Measured properties

Experiments find that LaMnO3 (perovskite, for Mn) has an effective paramagnetic moment of 5.25 μB.

Experiments find that Tm (for Tm, 60 to 300 K) has an effective paramagnetic moment of 7.6 μB.

Experiment gives Mg0.3Mn0.7WO4 (for Mn) an effective paramagnetic moment of 5.95 μB.

Experiment gives Ho0.2Gd0.8Al2 (average per rare-earth atom) an effective paramagnetic moment of 8.45 μB.

Experiment gives Ru(NH3)6Cl3 (for Ru, 90 K) an effective paramagnetic moment of 1.85 μB.

Experiment gives Gd2(SO4)3 (for Gd) an effective paramagnetic moment of 7.9 μB.

Experiments find that K4Cr(CN)6(H2O)2 (low-spin d4, at about 300 K, for Cr, 300 K) has an effective paramagnetic moment of 3.4 μB.

Experiments find that Co(NH4)2(SO4)2(H2O)6 (Tutton salt, average of principal values, for Co, 85 K) has an effective paramagnetic moment of 4.52 μB.

Experiments find that TbCo1.8B2 (for Tb) has an effective paramagnetic moment of 9.76 μB.

Experiments find that Mg0.4Mn0.6WO4 (for Mn) has an effective paramagnetic moment of 5.92 μB.

Experiment gives LiFePO4 (powder, optimized sample, possible slight Fe3+ content, for Fe) an effective paramagnetic moment of 5.22 μB.

Experiments find that Yb2O3 (for Yb) has an effective paramagnetic moment of 4.34 μB.

Experiment gives DyH2.97 (polycrystal, for Dy) an effective paramagnetic moment of 9.5 μB.

Experiment gives CeS2 (for Ce) an effective paramagnetic moment of 2.55 μB.

Experiment gives Mn2O3 (from room-temperature susceptibility, not a Curie-Weiss fit, for Mn, 298 K) an effective paramagnetic moment of 4.9 μB.

Experiments find that PrFeSi (P4/nmm, PbFCl type, for Pr) has an effective paramagnetic moment of 3.58 μB.